Experimental results

## ErCl3(H2O)6 (298 K)
Experimental results
unit cell: a = 9.582 Å